Experiments find that CeRu2Si1.5Ge0.5 has a Néel temperature of 8 K.
Experiment gives TlMnCl3 a Néel temperature of 113 K.
Experiment gives Tm3Al2 (metamagnetic below this temperature) a Néel temperature of 3 K.
Experiment gives CuCrO2 (delafossite, incommensurate helical order) a Néel temperature of 24 K.
Experiments find that MnO (fcc) has a Néel temperature of 122 K.
Experiments find that MnF2 has a Néel temperature of 67 K.
Experiment gives KMnF3 (grown from KCl melt) a Néel temperature of 89 K.
Experiment gives Fe (γ (fcc), approximate) a Néel temperature of 80 K.
Experiments find that SrFe2As2 (Fe sublattice, undoped) has a Néel temperature of 220 K.
Experiments find that Cs2CuCl4 (tetragonal, in 0.01 T field perpendicular to c) has a Néel temperature of 9 K.
Experiments find that YbFeO3 (magnetic ordering temperature) has a Néel temperature of 630 K.
Experiments find that PrBa2Cu3O6.97 (Cu sublattice ordering) has a Néel temperature of 281 K.
Experiments find that GdMnO3 (Mn3+ ordering) has a Néel temperature of 40 K.
Experiments find that Cr0.3Mn0.7As has a Néel temperature of 190 K.
Experiments find that U(Pt0.993Pd0.007)3 (long-range static order) has a Néel temperature of 0.45 K.
Experiments find that YBa2Cu2.97Fe0.03O6.3 (upper transition, k=[1/2,1/2,0]; reorders at lower T) has a Néel temperature of 420 K.
Experiments find that SmOs4P12 (polycrystal, filled skutterudite) has a Néel temperature of 4.6 K.
Experiments find that La2CuO4 (Cmce, Bmab, oxygen-poor phase (delta ~0) in phase-separated La2CuO4.015 crystal) has a Néel temperature of 260 K.
Experiments find that Dy (upper transition, ferromagnetic at lower temperature) has a Néel temperature of 179 K.
Experiments find that Ho2O2SO4 (powder) has a Néel temperature of 3.6 K.
Experiments find that CeOs4Sb12 (Im-3, filled skutterudite, approximate, zero field) has a Néel temperature of 1 K.
Experiment gives V2O3 (first-order transition from antiferromagnetic insulator to paramagnetic metal) a Néel temperature of 165 K.
Experiments find that Mn1.8Al0.2O3 has a Néel temperature of 70 K.
Experiments find that DyTl3 has a Néel temperature of 11 K.